Table 5. Gap of some solids
Material	E_g (eV)
Tl4GeSe4	1.6
CdGeP2	1.8